As measured, Na2HPO4(H2O)7 is found to have a density of 1.7 g/cm³.
(NH4)2Ni(SO4)2(H2O)6 (P21/c, monoclinic, H4_4) was studied experimentally, and its density equals 1.923 g/cm³.